Laboratory data

## Mg0.79Fe0.21SiO3 (majorite)
Experimental results
density: 3.7 g/cm³

## Pb4FeSb6S14 (jamesonite, from specific gravity)
Experimental results
density: 5.6 g/cm³

## Se (gray hexagonal)
Experimental results
density: 4.8 g/cm³

## LiAlSi2O6 (spodumene, natural gem, from specific gravity)
Experimental results
density: 3.2 g/cm³

## AgI (303 K)
Experimental results
density: 5.7 g/cm³

## K2Pd(SCN)4 (P21/c)
Experimental results
density: 2.4 g/cm³

## Rb4Th(NCS)8(H2O)2 (298 K)
Experimental results
density: 2.5 g/cm³

## CoSO4(H2O)7 (288 K)
Experimental results
density: 1.9 g/cm³

## Ga (orthorhombic (oC8), 298 K)
Experimental results
density: 5.9 g/cm³

## YbAl2
Experimental results
density: 6.2 g/cm³

## Mn7(SiO4)3(OH)2 (leucophoenicite, monoclinic)
Experimental results
density: 3.9 g/cm³

## Ga2Te3 (690 K)
Experimental results
density: 5.4 g/cm³

## CaTiO3 (theoretical (fully dense) density)
Experimental results
density: 4 g/cm³

## Al2Si2O5(OH)4 (kaolinite)
Experimental results
density: 2.6 g/cm³

## Ca2SiO4 (Pnma, γ, calculated from X-ray cell)
Experimental results
density: 3 g/cm³

## K4Fe(CN)6(H2O)3 (monoclinic)
Experimental results
density: 1.9 g/cm³

## H6TeO6 (given as specific gravity)
Experimental results
density: 3.1 g/cm³

## CuO (specific gravity at 60/60 F)
Experimental results
density: 6.4 g/cm³

## P4S5 (monoclinic, 298 K)
Experimental results
density: 2.2 g/cm³

## Al2O3 (R-3c, corundum, ruby, specific gravity)
Experimental results
density: 4.1 g/cm³

## Dy3Al5O12 (garnet)
Experimental results
density: 6.2 g/cm³

## Pt (cubic close-packed)
Experimental results
density: 21 g/cm³

## SrSi2 (cubic, about 1.5 wt% Ca impurity)
Experimental results
density: 3.5 g/cm³

## CoO (cubic)
Experimental results
density: 6.5 g/cm³